When B(OH)3 (sassolite) is measured, the unit cell is a = 7.04 Å, b = 7.05 Å, c = 6.58 Å.